Bi4B2O9
Band gap: 3.02 eV

BiZn2VO6
Band gap: 2.4 eV